Values from experiment

Al2O3 was studied experimentally, and its Young's modulus equals 361 GPa.